Task: give the experimental result for Hf (273 to 373 K).
Answer: linear thermal expansion coefficient 6.1 10⁻⁶/K

Task: give the experimental result for (ZrO2)0.92(Y2O3)0.08 (ceramic, approximate value, >98% dense, 293 to 1273 K).
Answer: linear thermal expansion coefficient 11 10⁻⁶/K

Task: give the experimental result for Dy (averaged over directions, 800 K).
Answer: linear thermal expansion coefficient 12.2 10⁻⁶/K

Task: give the experimental result for Sn (white, along a, 100 K).
Answer: linear thermal expansion coefficient 11.4 10⁻⁶/K

Task: give the experimental result for Al6Si2O13 (mullite, average value).
Answer: linear thermal expansion coefficient 5.3 10⁻⁶/K

Task: give the experimental result for As0.35Se0.65 (amorphous).
Answer: linear thermal expansion coefficient 23.7 10⁻⁶/K

Q: What linear thermal expansion coefficient has been measured for VO2 (along a, 373 to 673 K)?
A: 8.5 10⁻⁶/K.

Task: give the experimental result for Sn (tetragonal, 298 K).
Answer: linear thermal expansion coefficient 21.2 10⁻⁶/K

Task: give the experimental result for H2O (ice, 213 K).
Answer: linear thermal expansion coefficient 43.7 10⁻⁶/K

Q: What linear thermal expansion coefficient has been measured for PrBa0.8Ca0.2CoCuO5 (P4/mmm, ceramic, tetragonal double perovskite, oxygen content 5+delta, delta not stated; mean value in air-sintered sample, 298 to 1173 K)?
A: 16.1 10⁻⁶/K.

Task: give the experimental result for TiC (ceramic, 298 to 773 K).
Answer: linear thermal expansion coefficient 7 10⁻⁶/K

Task: give the experimental result for CaFeSi2O6 (hedenbergite, along c, 297 to 1273 K).
Answer: linear thermal expansion coefficient 6 10⁻⁶/K

Task: give the experimental result for Al2SiO4F2 (topaz, along a, 273 K).
Answer: linear thermal expansion coefficient 4.23 10⁻⁶/K

Q: What linear thermal expansion coefficient has been measured for Mg (273 to 573 K)?
A: 27.87 10⁻⁶/K.

Task: give the experimental result for Fe2TiO5 (pseudobrookite, Cmcm setting, along c, 293 to 1293 K).
Answer: linear thermal expansion coefficient 16.3 10⁻⁶/K

Q: What linear thermal expansion coefficient has been measured for Al2O3 (mean value used for cooling from the upper temperature, 298 to 1273 K)?
A: 8.5 10⁻⁶/K.

Q: What linear thermal expansion coefficient has been measured for Nb0.911U0.089 (well-annealed alloy, 80Nb-20U by weight, provisional values, 1200 K)?
A: 9.7 10⁻⁶/K.

Q: What linear thermal expansion coefficient has been measured for Pb (average)?
A: 30.3 10⁻⁶/K.

Task: give the experimental result for MnSe (Fm-3m, α, NaCl type, 367 to 723 K).
Answer: linear thermal expansion coefficient 24.5 10⁻⁶/K

Q: What linear thermal expansion coefficient has been measured for LiF?
A: 36 10⁻⁶/K.

Q: What linear thermal expansion coefficient has been measured for Y3Al5O12 (Ia-3d, ceramic, garnet)?
A: 9.2 10⁻⁶/K.

Task: give the experimental result for TiB2 (along c, 1000 to 2300 K).
Answer: linear thermal expansion coefficient 11.2 10⁻⁶/K

Q: What linear thermal expansion coefficient has been measured for LiYF4 (tetragonal, Nd-doped, along c)?
A: 9.5 10⁻⁶/K.

Task: give the experimental result for Te (in the basal plane, 300 K).
Answer: linear thermal expansion coefficient 29.3 10⁻⁶/K